Laboratory data

| compound | Schottky barrier for holes [eV], measured |
|---|---|
| ZnSe (film, barrier for hole injection from Ni, with Ni) | 0.96 |
| InP ((100) face, p-type, in air, with Pt) | 0.72 |
| GaSb (interface Fermi level relative to valence-band maximum, with Au) | 0.07 |
| Zn3P2 (1e+17 carriers per cm³, with Be, 300 K) | 0.73 |
| Si (interface Fermi level above valence-band maximum, with Au) | 0.32 |
| SiC (P63mc, 4H, p-type, before anneal, with Ti) | 1.94 |
| Si (p-type, with Ti) | 0.75 |
| C (film, diamond, polycrystalline film, with Al) | 1.13 |
| GaP (interface Fermi level above valence-band maximum, with Al) | 1.17 |
| Si (p-type, etched surface, with Al) | 0.58 |
| Se (amorphous, with Cu) | 1.1 |
| Si (p-type, with W) | 0.45 |
| ZnSe (interface Fermi level relative to valence band maximum, with Au) | 1.34 |
| Si (thick diode, with ErSi2) | 0.7 |
| Si ((111) face, epitaxial type B, 8-fold interface, with CoSi2) | 0.44 |
| ZnTe (film, 1e+18 carriers per cm³, p-type, N-doped, diode ideality factor near 2, with In) | 1 |
| SiC (P63mc, (0001) face, 6H, p-type, ex-situ cleaned, with Au) | 1.4 |
| AlSb (vacuum cleaved, with Au, 300 K) | 0.55 |
| GaSb (p-type, with Au) | 0.1 |
| GaAs (5.5e+16 carriers per cm³, Zn-doped p-type, cleaved surface, heavy Cs layer, with Cs) | 0.63 |
| Si ((100) face, p-type, epitaxial (100), 7-fold {111}A interface, with NiSi2) | 0.45 |
| MoS2 (3 nm thick flake, with Pd) | 0.95 |
| C (Fd-3m, (111) face, diamond, B-doped type IIb, vacuum annealed (1x1) surface, with Al) | 1.5 |
| SiC (P63mc, 6H, p-type, with Mo, 300 K) | 1.6 |
| GaN (ion sputtered and annealed surface, with Mg) | 1.92 |
| GaAs ((100) face, p-type, chemically etched surface, with Pd, 300 K) | 0.49 |
| GaSe (p-type, approximate value, reverse current of Au-GaSe-Al thin-flake structure, with Al) | 1 |
| Si (p-type, with PtSi) | 0.2 |
| GaAs (vacuum-cleaved surface, with Pt, 77 K) | 0.48 |
| C (diamond, nitrogen-doped Si:W alloy contact, oxygen-plasma-treated surface, boron-doped) | 1.9 |
| GaAs (vacuum-cleaved surface, with Au, 77 K) | 0.46 |
| Si (p-type Si, infrared detector diode, with NiSi) | 0.4 |